Reported measurements

formula, source, Young's modulus [GPa]
Cd (polycrystal), measured, 49.98
"Al6Si2O13 (ceramic, mullite, approximate)", measured, 210
Th (298 K), measured, 69
Cu, measured, 124.1
"Ag (maximum over directions, along [111])", measured, 114.74
"Nd (P63/mmc, dhcp)", measured, 38
B4C (ceramic), measured, 380
"Ni (average value, isotropic, 298 K)", measured, 200
"MgO (Fm-3m, rock salt, along [111])", measured, 337
"Au (film, thin film on POLY2 layer)", measured, 78
"Pd (bulk reference value, conventional grain size)", measured, 132
"Fe80B20 (amorphous, metallic glass, 298 K)", measured, 166
ZnS (Cleartran grade), measured, 74.5
"Si (literature value, 573 K)", measured, 126
"Fe (fully annealed bulk, 300 K)", measured, 210.7
ZrC (cubic), measured, 414
Ag (along [100]), measured, 43.149
"C (Fd-3m, diamond, 300 K)", measured, 1048
BN (cubic), measured, 860
"Ge (matches 1/s11, cube-axis value)", measured, 102.66
"SiO2 (amorphous, film, thermally grown)", measured, 50
FeSi2, measured, 205
"ThO2 (ceramic, with 0.5% CaO, 873 K)", measured, 216.7
"Al2SiO4F2 (topaz, along a)", measured, 225.9